Experimental results

| composition | density [kg/m³], measured |
|---|---|
| Cu0.65Zn0.35 | 8400 |
| ZrB12 (Fm-3m, UB12 type) | 3630 |